Measured properties

composition & method & refractive index \\
\hline
Fe3Al2(SiO4)3 (at 589 nm) & experiment & 1.83 \\
SiC (F-43m, 3C) & experiment & 2.55 \\
(NH4)2S2O8 (at 589 nm, monoclinic, greatest principal value, 298 K) & experiment & 1.587 \\
Mg2Al3Si5AlO18 (at 589 nm, cordierite, middle principal value) & experiment & 1.525 \\
ZnO (at 589 nm, zincite, single listed index of anisotropic mineral) & experiment & 2.01 \\
SrSO4 (at 589 nm, orthorhombic, greatest principal value) & experiment & 1.6303 \\
SiO2 (amorphous, at 3370 nm, fused silica) & experiment & 1.4099 \\
MgSO4(H2O)7 (at 589 nm, orthorhombic, greatest principal value) & experiment & 1.4607 \\
MgB3O3(OH)5(H2O)5 (at 589 nm, inderite, birefringent, single value) & experiment & 1.49 \\
MgO (at 589.3 nm, 293 K) & experiment & 1.736 \\
LiAlSiO4 (at 589 nm, eucryptite, natural mineral, in the basal plane) & experiment & 1.572 \\
NaCaAlSi2O7 (at 589 nm, along c) & experiment & 1.575 \\
BaTiO3 (at 589 nm, least principal value) & experiment & 2.395 \\
CaCO3 (R-3c, at 400 nm, calcite, relative to air, in the basal plane, 293 K) & experiment & 1.682 \\
Cu3(IO3)6(H2O)2 (at 589 nm, middle principal value) & experiment & 1.9 \\
Zn4Si2O7(OH)2(H2O) (at 589 nm, calamine (hemimorphite), greatest principal value) & experiment & 1.636 \\